Measured properties

- LiNbO3: band gap (measured) 4.0 eV
- Mg0.33Zn0.67O (298 K): band gap (measured) 3.99 eV
- Ag2O (300 K): band gap (measured) 1.2 eV
- PbTe (300 K): band gap (measured) 0.31 eV
- GaN (1.6 K): band gap (measured) 3.5 eV
- InSb (extrapolated to 0 K, Varshni fit, 0 K): band gap (measured) 0.23 eV
- Si (amorphous, film, mobility gap, hydrogenated a-Si:H, protocrystalline, internal photoemission): band gap (measured) 1.85 eV
- PdPS (thermal gap, twice the activation energy, resistivity vs temperature, 300 to 450 K): band gap (measured) 1.4 eV
- GaN (direct, 298 K): band gap (measured) 3.34 eV
- CdTe (zincblende, direct, T up to about 10 K, 10 K): band gap (measured) 1.6 eV
- InP (direct, 300 K): band gap (measured) 1.26 eV
- BiOCl: band gap (measured) 3.2 eV